Laboratory data

- Al2O3 (ceramic, density 3.90 g/cm3, 298 K): transverse speed of sound (measured) 6.4 km/s
- Tl3VS4 (I-43m, cubic, polarised along [110], along c): transverse speed of sound (measured) 0.873 km/s
- Mg2SiO4 (forsterite, displacement along [100], along [010]): transverse speed of sound (measured) 5.01 km/s
- CaMgSi2O6 (diopside, displacement along [010], along [101]): transverse speed of sound (measured) 4.17 km/s
- BaO (polarised along [1-10], along [110], 293 K): transverse speed of sound (measured) 2.6 km/s
- CoO (Fm-3m, rock salt, Hill average from single-crystal constants, 295 K): transverse speed of sound (measured) 3.297 km/s
- Fe2.28Mg0.63Ca0.09Al2Si3O12 (Ia-3d, garnet, displacement [1-10], along [001]): transverse speed of sound (measured) 4.725 km/s
- TeO2 (P41212, paratellurite, slow shear wave, along [110]): transverse speed of sound (measured) 0.6 km/s
- Na0.71Ca0.29Al1.29Si2.71O8 (plagioclase, displacement along [-101], along [101]): transverse speed of sound (measured) 3.52 km/s
- Cu (torsion wave in bar): transverse speed of sound (measured) 2.25 km/s
- TeO2 (along [110]): transverse speed of sound (measured) 0.62 km/s
- Mg2GeO4 (Pnma, polycrystal, olivine structure, bulk density 3.97 g/cm3): transverse speed of sound (measured) 4.22 km/s
- Ba: transverse speed of sound (measured) 1.28 km/s
- CaMgSi2O6 (diopside, displacement along [0-11], along [011]): transverse speed of sound (measured) 4.83 km/s
- Mg2SiO4 (Fd-3m, spinel, isotropic aggregate (VRH), 298 K): transverse speed of sound (measured) 5.77 km/s
- Mg0.7Fe0.3SiO3 (orthopyroxene, 298 K): transverse speed of sound (measured) 4.59 km/s